Measured properties

As measured, Ca (polycrystal, mechanically cleaned surface) is found to have a work function of 2.9 eV. As measured, In (clean surface in vacuum) is found to have a work function of 4.2 eV. Na (Im-3m, film, (112) face, bcc, deposited on W(112), face not verified) was studied experimentally, and its work function equals 2.3 eV. Os (film, film on W) was studied experimentally, and its work function equals 5.9 eV. Si (polycrystal, heavily doped p+ polysilicon) was studied experimentally, and its work function equals 5 eV.